Reported measurements

compound	Pockels coefficient (measured) [pm/V]
Bi4Si3O12 (at 630 nm, eulytite, r41)	0.54
KNbO3 (at 633 nm, orthorhombic, r42, at 1 kHz, 298 K)	380
LiTaO3 (at 3391.3 nm, r33, clamped, 298 K)	25.2
KNbO3 (at 632.8 nm, r13, unclamped)	33.5